composition & method & hole mass [m_e] \\
\hline
SnS (orthorhombic, along c) & experiment & 1 \\
GaAs (heavy holes) & experiment & 0.54 \\
InSb (F-43m, zincblende, light holes, 20 K) & experiment & 0.016 \\
CdS (hexagonal, A valence band, in the basal plane, 1.6 K) & experiment & 0.7 \\
Ge (light holes, 300 K) & experiment & 0.043 \\
GaN (P63mc, wurtzite) & experiment & 0.54 \\
CdS (hexagonal, A valence band, along c, 1.6 K) & experiment & 5 \\
CdTe (heavy hole, along [110]) & experiment & 0.81 \\
CuBr (from emission band temperature shift) & experiment & 1.4 \\
GaSb (light holes) & experiment & 0.046 \\
PbSe (band curvature, transverse, 298 K) & experiment & 0.047 \\
In2Te3 (300 K) & experiment & 1.23 \\
GaAs (average over directions, heavy holes) & experiment & 0.51 \\
SiC (P63mc, 6H, along c, 298 K) & experiment & 1.85 \\
GaAs (F-43m, zincblende, heavy holes, 300 K) & experiment & 0.51 \\
Ge (single effective value) & experiment & 0.37 \\
GaAs (low temperature, light holes) & experiment & 0.082 \\
CdTe (F-43m, sphalerite, light holes) & experiment & 0.1 \\
ZnS (P63mc, wurtzite, in the basal plane, 298 K) & experiment & 0.49 \\
InSb (density-of-states, 100 K) & experiment & 0.431 \\
MnTe (5e+19 carriers per cm³, hexagonal, p-type, from thermopower, 77 to 240 K) & experiment & 0.47 \\
GaSb (along [110]) & experiment & 0.38 \\
InP (F-43m, zincblende, heavy holes, 110 K) & experiment & 0.6 \\
PbTe (average weighted mass) & experiment & 0.2 \\